[measured] Ag7GeS5I (cubic): unit cell = a = 10.722 Å
[measured] Ag2ZnSnS4 (tetragonal): unit cell = c = 10.869 Å
[measured] FeTiO3 (R-3, E2_2): unit cell = a = 5.09 Å, c = 14.06 Å
[measured] UGa3 (Pm-3m, Cu3Au type): unit cell = a = 4.257 Å
[measured] V1.924Cr0.076O3 (corundum, paramagnetic insulating phase): unit cell = a = 4.998 Å, c = 13.912 Å
[measured] Mg0.56Zn0.44O (film, cubic, on silicon substrate): unit cell = a = 4.3 Å
[measured] SiO2 (low tridymite (α), orthorhombic): unit cell = a = 8.73 Å, b = 5.04 Å, c = 8.28 Å
[measured] Ba3MgU2O9 (ordered perovskite): unit cell = a = 8.526 Å
[measured] Na2(B(CN)3)(NH3)3 (orthorhombic, 110 K): unit cell = a = 7.994 Å, b = 10.626 Å, c = 11.534 Å
[measured] DyMn2O5 (298 K): unit cell = a = 7.294 Å
[measured] Tl (P63/mmc, hcp, 298 K): unit cell = a = 3.44 Å
[measured] BaSm5Al3Si9N20O (trigonal, 200 K): unit cell = a = 9.529 Å, c = 6.126 Å
[measured] LaRh3 (R-3m, PuNi3 type, high-temperature form): unit cell = a = 5.326 Å, c = 26.46 Å
[measured] Ho5Sb3 (P63/mcm, D8_8): unit cell = a = 8.851 Å, c = 6.234 Å
[measured] Ba8Al16Si30 (Pm-3n, type I clathrate): unit cell = a = 10.629 Å
[measured] PbBe2(PO4)2 (hurlbutite type): unit cell = a = 8.088 Å, b = 9.019 Å, c = 8.391 Å
[measured] Ti2Co (Fd-3m, E9_3): unit cell = a = 11.28 Å
[measured] Mn0.51Pd0.49 (β1, tetragonally distorted CsCl type, 298 K): unit cell = a = 2.89 Å
[measured] FeS2 (orthorhombic): unit cell = a = 4.443 Å, b = 5.424 Å, c = 3.387 Å
[measured] TlAg2Au3Sb10S10 (criddleite): unit cell = a = 19.96 Å, b = 8.057 Å, c = 7.809 Å
[measured] V2AlC (211 MAX phase): unit cell = a = 2.914 Å, c = 13.19 Å
[measured] Zn3As2 (P42/nmc, Zn3P2 type): unit cell = a = 8.316 Å, c = 11.76 Å
[measured] HoFe6Ge6 (P6/mmm, YCo6Ge6 type): unit cell = a = 5.11 Å, c = 4.056 Å
[measured] Na7V4(PO4)(P2O7)4 (P-421c): unit cell = a = 14.212 Å, c = 6.337 Å